Q: What standard entropy has been measured for SbI3 (298 K)?
A: 218.91 J/(mol K).

Task: give the experimental result for UO3 (298 K).
Answer: standard entropy 98.788 J/(mol K)

Q: What standard entropy has been measured for Al2O3 (α (corundum), 298 K)?
A: 50.99 J/(mol K).

Q: What standard entropy has been measured for Eu (Im-3m, bcc, 298 K)?
A: 77.8 J/(mol K).

Task: give the experimental result for SnO (298.15 K).
Answer: standard entropy 57.17 J/(mol K)

Q: What standard entropy has been measured for Ni6P5 (298 K)?
A: 276.3 J/(mol K).

Q: What standard entropy has been measured for BeBr2 (298 K)?
A: 106.3 J/(mol K).

Task: give the experimental result for CaCl2 (298.15 K).
Answer: standard entropy 113.81 J/(mol K)

Q: What standard entropy has been measured for Nd3Se4 (heat capacity extrapolated below 56 K with Debye functions, 298.15 K)?
A: 359.6 J/(mol K).

Q: What standard entropy has been measured for RbF (298.15 K)?
A: 72.8 J/(mol K).

Q: What standard entropy has been measured for Cd (298 K)?
A: 52 J/(mol K).

Q: What standard entropy has been measured for MgMoO4 (298 K)?
A: 118.8 J/(mol K).

Task: give the experimental result for CaC2 (tetragonal, 298 K).
Answer: standard entropy 70.3 J/(mol K)

Q: What standard entropy has been measured for Ag2GeS3 (298 K)?
A: 239.1 J/(mol K).

Q: What standard entropy has been measured for Na2Ca3Si6O16 (298 K)?
A: 461.9 J/(mol K).

Q: What standard entropy has been measured for KF (298 K)?
A: 66.55 J/(mol K).

Q: What standard entropy has been measured for Hg2F2?
A: 158.99 J/(mol K).

Task: give the experimental result for MgSiO3 (α1, 298 K).
Answer: standard entropy 67.78 J/(mol K)

Task: give the experimental result for SiO2 (crII, crystalline, low-temperature phase, 298.15 K).
Answer: standard entropy 41.46 J/(mol K)

Task: give the experimental result for AlO(OH) (diaspore, 298 K).
Answer: standard entropy 34.5 J/(mol K)

Task: give the experimental result for Hg2Cl2 (298.15 K).
Answer: standard entropy 195 J/(mol K)

Q: What standard entropy has been measured for NaHSO4(H2O) (monoclinic, 298 K)?
A: 170 J/(mol K).

Q: What standard entropy has been measured for Na3VO4 (cubic, 298 K)?
A: 189.5 J/(mol K).

Q: What standard entropy has been measured for Co5As2 (298 K)?
A: 223.1 J/(mol K).

Task: give the experimental result for S (β (monoclinic), 298 K).
Answer: standard entropy 32.6 J/(mol K)

Q: What standard entropy has been measured for C (graphite, 298 K)?
A: 5.6 J/(mol K).

Task: give the experimental result for KAl3Si3O10(OH)2 (muscovite, 298.15 K).
Answer: standard entropy 305.3 J/(mol K)

Q: What standard entropy has been measured for Ho (P63/mmc, hcp, 298 K)?
A: 75 J/(mol K).

Q: What standard entropy has been measured for Nb2C (β, hexagonal, 298 K)?
A: 67 J/(mol K).

Q: What standard entropy has been measured for S (298 K)?
A: 32.054 J/(mol K).

Task: give the experimental result for Pb3(PO4)2 (298 K).
Answer: standard entropy 353.1 J/(mol K)

Q: What standard entropy has been measured for U (orthorhombic, 298 K)?
A: 50 J/(mol K).